According to lab measurements, Ag3Mg (ordered) has a unit cell of a = 4.108 Å.

According to lab measurements, TiLi5N3 (E9_d) has a unit cell of a = 9.7 Å.

According to lab measurements, CrVO4 (P42/mnm, rutile, high-pressure phase) has a unit cell of a = 4.551 Å, c = 2.844 Å.

According to lab measurements, LiTbF4 (100 K) has a unit cell of a = 5.181 Å, c = 10.873 Å.

According to lab measurements, FeNi3 (Pm-3m, Cu3Au (L1_2) type, ordered state) has a unit cell of a = 3.552 Å.

In the laboratory, DyNi4Au (F-43m, powder, MgSnCu4 type) shows a unit cell of a = 7.036 Å.

According to lab measurements, Co3O4 (Fd-3m, spinel) has a unit cell of a = 8.11 Å.

According to lab measurements, Mn (cubic, 298 K) has a unit cell of a = 8.91 Å.

According to lab measurements, LaRu4Sb12 (Im-3, filled skutterudite) has a unit cell of a = 9.278 Å.

According to lab measurements, U (Im-3m, γ, bcc, 1373 K) has a unit cell of a = 3.557 Å.

According to lab measurements, Y5Ni29C3 (hexagonal, composition only probable) has a unit cell of a = 8.51 Å, c = 16.62 Å.

According to lab measurements, LiGaO2 (orthorhombic) has a unit cell of a = 5.402 Å, b = 6.372 Å, c = 5.007 Å.

In the laboratory, Pb(UO2)(TeO3)2 (moctezumite) shows a unit cell of a = 7.813 Å, b = 7.061 Å, c = 13.775 Å.

According to lab measurements, ErNi7.9B2 (298 K) has a unit cell of a = 16.626 Å, b = 9.525 Å, c = 10.686 Å.

In the laboratory, V3Si (Pm-3n, A15) shows a unit cell of a = 4.724 Å.

In the laboratory, InAlCoO4 (R-3m, (1,1)-type) shows a unit cell of a = 3.302 Å.